Experimental results

| compound | reflectance [%], measured |
|---|---|
| La0.7Sr0.3MnO3 (film, at 632.8 nm, 80 nm film on (100) LaAlO3, 300 K) | 13 |
| Bi2S3 (at 546 nm, bismuthinite, along b) | 37 |
| Ag3SbS3 (R3c, at 700 nm, pyrargyrite, R1, lower of two polarised reflectances) | 23 |
| As (at 370 nm, native arsenic, mean over natural sample, unpolarised light) | 42 |